Values from experiment

formula, source, Néel temperature [K]
Cr99.534Fe0.466 (0.5 wt% Fe), experimental, 300
Ba3NbFe3Si2O14 (P321), experimental, 26
TbPO4 (zircon type), experimental, 2.28
CoRh1.5Cr0.5S4, experimental, 360
Eu0.75Y0.25MnO3, experimental, 47
DyFeO3 (Fe sublattice ordering), experimental, 648
Ca3(Ru0.83Cr0.17)2O7 (at 0.5 T), experimental, 86
"La0.5Bi0.5Fe0.5Mn0.5O3 (perovskite, canted antiferromagnet)", experimental, 220
Dy (paramagnetic to helical), experimental, 176
"MnO2 (Fd-3m, λ (spinel type))", experimental, 32
"Fe8O8(OH)6SO4 (schwertmannite, poorly crystalline, hydrated, variable sulfate)", experimental, 75
DyRh2Si2, experimental, 55